Reported measurements

- Mn3ZnN (Mn_II site (one-third of Mn), low-temperature phase below 140 K, for Mn): ordered moment (measured) 1.03 μB
- RbVBr3 (P63/mmc, for V): ordered moment (measured) 1.53 μB
- CeRhIn5 (P4/mmm, approximate value, for Ce): ordered moment (measured) 0.8 μB
- Ho2Fe14BH3.1 (4f site, R11, for Ho, 20 K): ordered moment (measured) 9.8 μB
- YFe2 (cubic, from net magnetization and neutron Y moment, for Fe): ordered moment (measured) 1.77 μB
- NiF2 (rutile, for Ni): ordered moment (measured) 2 μB
- RbFeCl3(H2O)2 (for Fe): ordered moment (measured) 3.9 μB
- Y2Fe14BN0.317 (P42/mnm, 8j1 site, for Fe, 300 K): ordered moment (measured) 1.99 μB
- NdBa2Cu3O6.1 (Cu-plane site; chain Cu has no ordered moment, for Cu, 100 K): ordered moment (measured) 0.64 μB
- CeAl3 (for Ce): ordered moment (measured) 0.3 μB
- PrBa2Cu3O6.65 (Cu2 site, saturation, for Cu): ordered moment (measured) 0.7 μB
- Mn2As (powder, tetragonal, Mn(II) site, for Mn): ordered moment (measured) 3.5 μB
- CuO (approximate, for Cu): ordered moment (measured) 0.6 μB
- KMnCl3 (Pnma, α, for Mn): ordered moment (measured) 4.6 μB
- Fe0.257Ni0.743 (for Ni): ordered moment (measured) 0.62 μB
- Fe3O4 (A site, for Fe): ordered moment (measured) 3.82 μB